For Li₃GaN₂, the band gap is about 4.15 eV.

Li₂CdSiS₄ possesses a band gap of approximately 3.76 eV.